compound	refractive index (experimental)
ZrO2 (film, visible, coating design wavelength 550 nm)	2.1
LiAlSiO4 (at 589 nm, eucryptite, natural mineral, along c)	1.587
GaAs (amorphous, film, zero-frequency limit, electronic part only, 298 K)	3.6
CuAl6(PO4)4(OH)8(H2O)4 (at 589 nm, turquoise, middle principal value)	1.615
BeAl2O4 (at 800 nm, alexandrite, Cr3+-doped laser crystal, along b)	1.7436
ZnS (ceramic, at 2000 nm, sintered, Irtran-2)	2.28
NH4Pr(SO4)2 (at 589 nm, greatest principal value)	1.623
LiCs(NO3)2 (at 589 nm, least principal value)	1.5
As2S3 (amorphous, at 2000 nm)	2.4
CsF (at 589 nm, sixfold-coordinated structure)	1.478
Te (trigonal, crystalline, low-energy limit n(0))	5.3
KH2AsO4 (at 486.1 nm, tetragonal, along c)	1.5252
KTa0.65Nb0.35O3 (Pm-3m, at 632.8 nm, cubic perovskite, 285 to 310 K)	2.29
Zn4(PO4)2(OH)2(H2O)3 (at 589 nm, spencerite, single value given for biaxial mineral)	1.602
LiYF4 (Nd-doped laser crystal, in the basal plane)	1.4481
SiC (α, n_infinity, electronic long-wavelength limit, along c)	2.596
SiO2 (at 632.8 nm, quartz, in the basal plane, 293 K)	1.5426
Na5P3O10 (at 589 nm, α, middle principal value)	1.478
Al (film, at 650 nm)	1.3
Au (at 443 nm, electropolished)	1.46
LaBGeO5 (at 589.3 nm, undoped, in the basal plane, 296 K)	1.8201
K2Mn2(SO4)3 (at 589 nm, only one index listed)	1.572
RbH2AsO4 (at 1060 nm, in the basal plane)	1.55
Cd3Fe2(GeO4)3 (at 589 nm)	2.09
CaCO3 (R-3c, at 643 nm, calcite, along c, 291 K)	1.4849
GaAs	3.5
Al2SiO4F2 (at 589 nm, topaz, natural colorless, light blue or light green stones, least principal value)	1.609
Ca1.996Mn0.012Mg0.012Al2.001Fe0.990Ti0.004Si2.984O12(OH) (at 589 nm, epidote, natural, least principal value)	1.741
KAl11O17 (at 589 nm, beta alumina, in the basal plane)	1.668
NaLiMn8Si10O28(OH)2 (at 589 nm, nambulite, middle principal value)	1.71
BaF2 (at 4000 nm, 298 K)	1.457
K2La(NO3)5(H2O)2 (at 365 nm, least principal value)	1.5297